B4C (polycrystal, as-deposited pyrolytic, parallel to deposition surface) by measurement -> thermal conductivity 8.5 W/(m K)
W (1273 K) by measurement -> thermal conductivity 121 W/(m K)
NaCl (recommended from compiled experimental data, 308 K) by measurement -> thermal conductivity 6 W/(m K)
MgO (cubic) by measurement -> thermal conductivity 30 W/(m K)
Si3N4 (ceramic, β, textured, perpendicular to grain orientation, 5 wt% Y2O3 additive, 298 K) by measurement -> thermal conductivity 60 W/(m K)
Fe (1500 K) by measurement -> thermal conductivity 32.8 W/(m K)
Mo (373 K) by measurement -> thermal conductivity 137 W/(m K)
Cu0.67Zn0.24Al0.09 (Cu-25.9Zn-4.0Al by weight, 298 K) by measurement -> thermal conductivity 120 W/(m K)
NaCl (rock salt, 273 K) by measurement -> thermal conductivity 6.98 W/(m K)
Nd0.1Co4Sb12 (9e+19 carriers per cm³, filled skutterudite, nominal filling, 3.2% void occupancy found) by measurement -> thermal conductivity 3.28 W/(m K)
Mg2SiO4 (298 K) by measurement -> thermal conductivity 3.6 W/(m K)
Sr (Fm-3m, fcc, 293 K) by measurement -> thermal conductivity 35.3 W/(m K)
ZnSnAs2 by measurement -> thermal conductivity 6 W/(m K)
MgAl2O4 (Fd-3m, spinel, natural crystal, 300 K) by measurement -> thermal conductivity 23.5 W/(m K)
KH2PO4 (tetragonal, along c) by measurement -> thermal conductivity 1.2 W/(m K)
MgAl2O4 (Fd-3m, spinel, artificial crystal, 341 K) by measurement -> thermal conductivity 10.9 W/(m K)
Al0.27Ga0.73As0.03Sb0.97 (film, lattice-matched to GaSb, 300 K) by measurement -> thermal conductivity 10.5 W/(m K)
WC (P-6m2, α-WC) by measurement -> thermal conductivity 121 W/(m K)
Yb0.2Lu1.8O3 (ceramic, 200 K) by measurement -> thermal conductivity 17 W/(m K)
UO2 (1273 K) by measurement -> thermal conductivity 3.35 W/(m K)
Nb2AlC (lattice part, 298 K) by measurement -> thermal conductivity 10 W/(m K)
C (graphite, pyrolytic graphite, in the basal plane, 600 K) by measurement -> thermal conductivity 892 W/(m K)
Ag (purest, 273 K) by measurement -> thermal conductivity 418 W/(m K)
Al2O3 (highest-purity specimen, 600 K) by measurement -> thermal conductivity 16 W/(m K)